Experimental results

In the laboratory, La2CuO4 (oxygen content not fixed) shows a Néel temperature of 240 K.

According to lab measurements, PrB6 has a Néel temperature of 7 K.